Y3Fe5O12 (garnet, flux-grown) by measurement -> saturation magnetisation 0.18 T
Y2Fe14B (spontaneous magnetic polarisation Js, 298 K) by measurement -> saturation magnetisation 1.4 T
Ni0.758Fe0.219Mo0.023 (75.5Ni-20.8Fe-3.7Mo by weight, slowly cooled) by measurement -> saturation magnetisation 0.85 T
ErFeO3 by measurement -> saturation magnetisation 0.0081 T
Ni0.358Fe0.642 (saturation induction, technical alloy) by measurement -> saturation magnetisation 1.3 T
SrAl0.8Fe11O19 (P63/mmc, M-type hexaferrite) by measurement -> saturation magnetisation 0.24 T
(NiO)0.176(ZnO)0.323(Fe2O3)0.501 (ceramic, high-density sintered) by measurement -> saturation magnetisation 0.39 T
Ni0.85Au0.15 (film, fcc, 775 Å thick film, 298 K) by measurement -> saturation magnetisation 0.23 T
Fe (saturation flux density, 298 K) by measurement -> saturation magnetisation 2.2 T
Bi0.9Gd0.1FeO3 (film, pseudo-cubic perovskite, polycrystalline film on Pt-buffered glass) by measurement -> saturation magnetisation 0.024 T
BaFe12O19 (usual saturation induction of the compound) by measurement -> saturation magnetisation 0.48 T
NiFe2O4 (polycrystal, spinel, 293 K) by measurement -> saturation magnetisation 0.28 T
Ba3Co2Fe24O41 (Z-type hexaferrite, 298 K) by measurement -> saturation magnetisation 0.34 T
BaFe12O19 (film, c-axis oriented sputtered multilayer film, in-situ annealed, approximate average) by measurement -> saturation magnetisation 0.4 T
Fe80P13C7 (amorphous, metallic glass, saturation induction, 298 K) by measurement -> saturation magnetisation 1.4 T
SrFe12O19 (P63/mmc, magnetoplumbite, 293 K) by measurement -> saturation magnetisation 0.43 T
BaNi0.5Zn0.5Fe17O27 (W-type hexagonal ferrite, 293 K) by measurement -> saturation magnetisation 0.45 T
Ni (300 K) by measurement -> saturation magnetisation 0.61 T
Sm2Fe17N3 (298 K) by measurement -> saturation magnetisation 1.6 T
BaMnFe6O11 (Y-type hexaferrite, 298 K) by measurement -> saturation magnetisation 0.21 T